Reported measurements

Task: give the experimental result for La0.98Sr0.02NbO4 (C2/c, monoclinic fergusonite-type, average below the monoclinic-tetragonal transition; slightly oxygen-deficient (O4-delta)).
Answer: linear thermal expansion coefficient 14 10⁻⁶/K